Measured properties

[experimental] Pb(Mg0.2333Nb0.4667Ti0.3)O3: elastic constant C12 = 150 GPa
[experimental] RbI (Fm-3m, NaCl structure, adiabatic, 298 K): elastic constant C12 = 3.7 GPa